## Bi0.5Na0.5TiO3 (ceramic, approximate value)
Experimental results
ferroelectric Curie temperature: 320 °C

## BaTiO3 (ceramic, tetragonal perovskite)
Experimental results
ferroelectric Curie temperature: 115 °C

## BiFeO3 (rhombohedrally distorted perovskite)
Experimental results
ferroelectric Curie temperature: 830 °C

## KTa0.62Nb0.38O3 (tetragonal perovskite, composition inferred from Curie point)
Experimental results
ferroelectric Curie temperature: 28 °C

## Pb2ScTaO6 (perovskite, relaxor, permittivity maximum)
Experimental results
ferroelectric Curie temperature: 26 °C

## PbIn0.5Nb0.5O3 (perovskite)
Experimental results
ferroelectric Curie temperature: 90 °C

## NaBa2Nb5O15
Experimental results
ferroelectric Curie temperature: 570 °C

## Na0.5Bi4.5Ti4O15 (ceramic, bismuth layer-structured)
Experimental results
ferroelectric Curie temperature: 654 °C

## Ba0.95Ca0.05Ti0.92Sn0.08O3 (ceramic, orthorhombic-tetragonal phase boundary)
Experimental results
ferroelectric Curie temperature: 62 °C

## Pb5Ge3O11
Experimental results
ferroelectric Curie temperature: 174 °C

## ((Bi0.5Na0.5TiO3)0.94(Bi0.5Ag0.5TiO3)0.06)0.94(BaTiO3)0.06
Experimental results
ferroelectric Curie temperature: 265 °C

## Pb0.92La0.08Zr0.65Ti0.35O3 (ceramic, PLZT 8/65/35, nominal composition)
Experimental results
ferroelectric Curie temperature: 150 °C